Measured properties

[lab-measured] Sm (5p, doublet not resolved, for Sm): core-level binding energy = 22 eV
[lab-measured] V (M2,3, for V): core-level binding energy = 38 eV
[lab-measured] Ho (3d3/2 (M4), relative to Fermi level, for Ho): core-level binding energy = 1395 eV
[lab-measured] ZrC (film, 3d5/2, ZrC component in Zr-C coating with 79 at.% C, for Zr, 298 K): core-level binding energy = 179.9 eV
[lab-measured] SiC (P63mc, film, 2e+15 carriers per cm³, 6H, C 1s, at interface under thin Au film, n-type, referenced to Au 4f7/2 at 84.0 eV, for C): core-level binding energy = 282.64 eV
[lab-measured] PrBa0.5Sr0.5Co2O5 (Pm-3m, cubic perovskite, 2p3/2, Co4+ component; oxygen content 5+delta; one value for Ba-deficient series x=0-0.08, for Co): core-level binding energy = 781.1 eV
[lab-measured] MgO (1s, for O): core-level binding energy = 529.7 eV
[lab-measured] Sb (4p, for Sb): core-level binding energy = 95.6 eV
[lab-measured] Fe (2p1/2, relative to vacuum level (work function added), for Fe): core-level binding energy = 725.15 eV
[lab-measured] Na (1s, relative to Fermi level, for Na): core-level binding energy = 1070.8 eV
[lab-measured] Tm2O3 (4p1/2, for Tm): core-level binding energy = 386 eV
[lab-measured] CdO (O 1s, for O): core-level binding energy = 528.6 eV